As measured, Ge (approximate, throughout 1800 to 23000 nm) is found to have a refractive index of 4.
Al2(PO4)F2(OH)(H2O)7 (Fddd, at 589 nm, fluellite, natural, Stenna Gwyn, least principal value) was studied experimentally, and its refractive index equals 1.473.